Laboratory data

Q: What density has been measured for BN (F-43m, polycrystal, cubic, compact pressed at 2275 C, no residual graphitic BN)?
A: 3.5 g/cm³.

Q: What density has been measured for WTe2 (orthorhombic)?
A: 9.44 g/cm³.

Q: What density has been measured for KCu4S3 (P4/mmm, tetragonal)?
A: 4.565 g/cm³.

Q: What density has been measured for Cu2(OH)3Cl (R-3, paratacamite)?
A: 3.754 g/cm³.